Reported measurements

Experiments find that Cu(UO2)2(PO4)2(H2O)8 (at 589 nm, metatorbernite, tetragonal, in the basal plane) has a refractive index of 1.624. Experiments find that Ca2V10O25 (at 589 nm, melanovanadite, least principal value) has a refractive index of 1.73. Experiment gives AlAs (F-43m, zincblende, at band-gap photon energy, 298 K) a refractive index of 3.178. Experiment gives MgAl2O4 (Fd-3m, ceramic, at 407 nm, spinel) a refractive index of 1.7344. Experiments find that C (diamond, infrared window material) has a refractive index of 2.42. Experiment gives MgSO4(H2O) (C2/c, at 589 nm, kieserite, middle principal value) a refractive index of 1.535. Experiment gives NaAlSi3O8 (at 589 nm, albite, middle principal value) a refractive index of 1.534. Experiment gives YAlO3 (at 1079 nm, Nd3+ doped, along a) a refractive index of 1.97. Experiments find that SiO2 (at 589 nm, low quartz, in the basal plane) has a refractive index of 1.5442. Experiment gives Ba2NaNb5O15 (at 633 nm, along a) a refractive index of 2.3222. Experiment gives InP (at the photon energy of the band gap, 298 K) a refractive index of 3.45. Experiment gives CdSe (at 545077 nm, along c) a refractive index of 3.2014.